[experimental] IrSbTe (pyrite type, ordered, 298 K): density = 11.2 g/cm³
[experimental] Zn0.9Mn0.1Se (F-43m, zincblende, X-ray density): density = 5.1661 g/cm³
[experimental] Se (trigonal (grey)): density = 4.82 g/cm³
[experimental] SiO2 (α-cristobalite (high-temperature, cubic), at the transition temperature): density = 2.229 g/cm³
[experimental] Na2S2O6(H2O)2: density = 2.189 g/cm³
[experimental] ZrBr4 (Pa-3, cubic): density = 3.98 g/cm³
[experimental] Al2O3 (theoretical density): density = 3.9 g/cm³
[experimental] Al(OH)3 (gibbsite, 298 K): density = 2.36 g/cm³
[experimental] AgTlSe (Pnma, TiNiSi type): density = 8.93 g/cm³
[experimental] CaH2 (Pnma): density = 1.9 g/cm³
[experimental] B4C (printed as relative density): density = 2.52 g/cm³
[experimental] SiO2 (α-quartz, 298 K): density = 2.65 g/cm³
[experimental] Ag (given as specific gravity, 293 K): density = 10.5 g/cm³
[experimental] Fe3Al2(SiO4)3 (almandite (garnet)): density = 4.25 g/cm³
[experimental] Ni3C (R-3c, trigonal): density = 7.957 g/cm³
[experimental] ZnFe2O4 (Fd-3m, spinel): density = 5.4 g/cm³
[experimental] AgI (β, β form or βγ mixture at ordinary temperature): density = 5.67 g/cm³
[experimental] SmBr3 (orthorhombic): density = 5.4 g/cm³
[experimental] NiP3: density = 4.212 g/cm³
[experimental] CrPO4(H2O)6 (287 K): density = 2.121 g/cm³
[experimental] Th2S3 (Pnma, Sb2S3 type, theoretical density from lattice parameters): density = 7.87 g/cm³
[experimental] PbI2: density = 6.3 g/cm³
[experimental] Cs2Cu(SeO4)2(H2O)6 (monoclinic): density = 3.07 g/cm³
[experimental] MnO (cubic): density = 5.44 g/cm³